Laboratory data

Ag2.79Ba6Sn4.30S16 (cubic) | experimental | band gap 1.58 eV
Ag2Ba6CdSn4S16 (cubic) | experimental | band gap 2.07 eV
SiC (α) | experimental | band gap 2.8 eV
PbTe (thermal gap from high-temperature conductivity, approximate, intrinsic conductivity slope) | experimental | band gap 0.3 eV
InN (approximate value, photoluminescence) | experimental | band gap 0.7 eV
ZnSiP2 (approximate value) | experimental | band gap 2.2 eV
ZnTe (free-standing bulk, direct at zone centre) | experimental | band gap 2.38 eV
PbS (direct, 0 K) | experimental | band gap 0.29 eV
NaNb0.5Ta0.5O3 | experimental | band gap 3.3 eV
InP (F-43m, zincblende, 298 K) | experimental | band gap 1.25 eV
CsSb (orthorhombic) | experimental | band gap 0.8 eV
AlSb (F-43m, zincblende, indirect) | experimental | band gap 1.65 eV
SiC (P63mc, 2H, averaged over slight anisotropy, 300 K) | experimental | band gap 3.3 eV
Tl2O3 (degenerate n-type) | experimental | band gap 1.4 eV
ZrO2 | experimental | band gap 5.5 eV
CuInS2 (I-42d, chalcopyrite, 298 K) | experimental | band gap 1.5 eV
GaN (P63mc, wurtzite, direct, unstrained, exciton position) | experimental | band gap 3.44 eV
As2Se3 (amorphous, 0 K) | experimental | band gap 1.6 eV
In2O3 (indirect, optical absorption) | experimental | band gap 2.72 eV
PbTe (halite) | experimental | band gap 0.33 eV
CdTe (direct, reflectivity structure at Γ8-Γ6, reflectivity) | experimental | band gap 1.59 eV
AlAs (300 K) | experimental | band gap 2.16 eV
BP (indirect, 0 K) | experimental | band gap 2.0 eV
CdSe (direct, 0 K) | experimental | band gap 1.9 eV
Ga0.51In0.49P | experimental | band gap 1.85 eV
GaAs (direct, 0 K value of fit to measured temperature dependence, 0 K) | experimental | band gap 1.52 eV
CsGaSnS4 (β, cubic) | experimental | band gap 3.0 eV
SiC (F-43m, 3C, indirect, exciton gap) | experimental | band gap 2.39 eV
Si (amorphous, film, hydrogenated a-Si:H, solar-cell material) | experimental | band gap 1.7 eV
Cu2Se (Fm-3m, α) | experimental | band gap 1.25 eV
CuSbSe2 | experimental | band gap 1.09 eV
Ga2Se3 (α, sphalerite, indirect) | experimental | band gap 2.04 eV